compound, source, size of the valence band offset [eV]
"Al2O3 (amorphous, film, ALD Al2O3 on GaN, with GaN, GaN's edge is higher)", measured, 1.3
"ZnSe (approximate value, with BeTe, BeTe's edge is higher)", measured, 1
"CdSe (film, with ZnTe, ZnTe's edge is higher)", measured, 0.64
"AlN ((0001) face, with GaN)", measured, 0.8
GaN (with AlN), measured, 0.7
"Ge ((110) face, Ge grown on cleaved GaAs at 313 C, with GaAs)", measured, 0.36
"AlN (film, wurtzite, AlN grown on GaN, strained, with GaN)", measured, 0.57
Ga0.5In0.5P (with GaAs), measured, 0.32
"Si3N4 (amorphous, with Si)", measured, 1.8
"MnO (film, ultrathin MOCVD MnO layer on plasma-TEOS amorphous SiO2, with SiO2)", measured, 2
"GaSb (Ge overlayer on f substrate, with Ge, Ge's edge is higher)", measured, 0.2
"GaAs ((001) face, with AlAs, GaAs's edge is higher)", measured, 0.5
"Ge ((110) face, Ge grown on ZnSe, with ZnSe, Ge's edge is higher)", measured, 1.5